Experiment gives Np (295 K) a resistivity of 110 μΩ cm.
Experiments find that Ho (300 K) has a resistivity of 78 μΩ cm.
Experiments find that Ni0.777Fe0.223 (polycrystal, solid solution, composition converted from nominal wt%, annealed in H2 and quenched from 600 C) has a resistivity of 20 μΩ cm.
Experiment gives Cr7C3 (hexagonal) a resistivity of 109 μΩ cm.
Experiments find that Ni (1253 K) has a resistivity of 54.4 μΩ cm.
Experiments find that Sr (273.2 K) has a resistivity of 12.3 μΩ cm.
Experiments find that Sn (293 K) has a resistivity of 12.8 μΩ cm.
Experiment gives HoB12 (298 K) a resistivity of 15 μΩ cm.
Experiments find that Fe78B13Si9 (amorphous) has a resistivity of 130 μΩ cm.
Experiments find that Cu0.284Ni0.716 (300 K) has a resistivity of 42.34 μΩ cm.
Experiment gives Tm (293 K) a resistivity of 62 μΩ cm.
Experiment gives Nb (293 K) a resistivity of 14.4 μΩ cm.
Experiments find that Pb has a resistivity of 21.7 μΩ cm.
Experiments find that Cu (film, metallized layer, less dense than bulk) has a resistivity of 3.2 μΩ cm.
Experiments find that Fe0.512Ni0.488 (50 wt% Ni, annealed) has a resistivity of 45 μΩ cm.
Experiments find that As (R-3m, α (grey), along c, 295 K) has a resistivity of 35.6 μΩ cm.
Experiments find that TiC (face centered cubic, 1273 K) has a resistivity of 125 μΩ cm.
Experiments find that Ni has a resistivity of 7.69 μΩ cm.
Experiments find that Mo2B5 has a resistivity of 22.5 μΩ cm.
Experiment gives Cu (273 K) a resistivity of 1.578 μΩ cm.
Experiment gives Cu (technically pure, 293 K) a resistivity of 1.786 μΩ cm.
Experiment gives Ag0.855Cd0.145 a resistivity of 5.9 μΩ cm.
Experiments find that CuAl (η2, body-centred orthorhombic, 293 K) has a resistivity of 9 μΩ cm.
Experiments find that Zn (commercial purity, typical value, 298 K) has a resistivity of 6 μΩ cm.
Experiments find that Ti (P63/mmc, polycrystal, hcp (α), 200 K) has a resistivity of 26.5 μΩ cm.
Experiments find that TaC (298 K) has a resistivity of 42.1 μΩ cm.
Experiments find that Cu0.99Co0.01 (1 at.% impurity dissolved in Cu) has a resistivity of 8.6 μΩ cm.
Experiment gives Sb (α, 293 K) a resistivity of 41.7 μΩ cm.
Experiment gives Pb (Fm-3m, fcc) a resistivity of 20.7 μΩ cm.
Experiment gives Pt0.937W0.063 (273 K) a resistivity of 53 μΩ cm.
Experiment gives Ni0.724Cr0.215Al0.041Fe0.020 (annealed 400 C 1 h, nominal composition converted from wt%) a resistivity of 119.9 μΩ cm.
Experiments find that Al (conductivity, electrical conductor grade, 293 K) has a resistivity of 2.78 μΩ cm.